Values from experiment

compound	superconducting temperature (lab-measured) [K]
Nb0.6Re0.1Zr0.1Hf0.1Ti0.1 (Im-3m, bcc, onset, 1 mT field)	5.6
Cu2Mo6Se8 (Chevrel phase)	5.6
CuRh2S4 (Fd-3m, spinel)	4.8
Sn (amorphous, film, deposited on liquid-helium-cooled substrate)	4.5
YBa2Cu4O8 (124, orthorhombic, approximate value)	80
PbMo6S8 (Chevrel)	12.7
La (Fm-3m, β, fcc)	5.98
Ti0.65Nb0.35 (approximate value)	8.5
Na2CsC60 (fcc)	12.5
YBa2Cu3O7 (film, Y-123, orthorhombic, epitaxial film on single-crystal substrate)	92
Ca3Al2O5Fe2As2 (I4/mmm, 32522 type, maximum Tc)	30
La1.8Sr0.2CuO4 (K2NiF4 type, approximate, optimum doping)	35